Experimental results

formula	temperature slope of the gap (lab-measured) [meV/K]
AlSb (F-43m, zinc blende, 300 K)	-0.3
GaN (P63mc, wurtzite, 300 K)	-0.45
Ga2Se3 (α)	-0.5
PbS (direct gap, linear region above about 75 K)	0.51
InSb (optical gap)	-0.3
Mg2Si (Fm-3m, CaF2 type, indirect gap)	-0.6
Ag8GeS6 (α'', absorption edge)	-0.85